{"formula": "MnF2 (internal field at F-19 nucleus, including dipolar field, antiferromagnetic state, for F)", "source": "measured", "hyperfine field [kOe]": 40}
{"formula": "Y2Fe17N2.6 (18h-equivalent site, for Fe, 85 K)", "source": "measured", "hyperfine field [kOe]": 344}
{"formula": "FeOOH (α (goethite), extrapolated to 0 K, for Fe, 0 K)", "source": "measured", "hyperfine field [kOe]": 504}
{"formula": "FeOOH (Pnma, goethite, for Fe, 300 K)", "source": "measured", "hyperfine field [kOe]": 384}
{"formula": "Fe (dilute 133Cs impurity from implanted 133Xe, intermediate-field (vacancy-associated) site, for Cs, 4.2 K)", "source": "measured", "hyperfine field [kOe]": 135}
{"formula": "GdAu2Si2 (for Gd, 4.1 K)", "source": "measured", "hyperfine field [kOe]": 261}
{"formula": "Fe1.25Mn1.75Si (A,C site, for Fe, 4.2 K)", "source": "measured", "hyperfine field [kOe]": 27}
{"formula": "Ni (at 57Fe probe nuclei, for Fe, 300 K)", "source": "measured", "hyperfine field [kOe]": 265}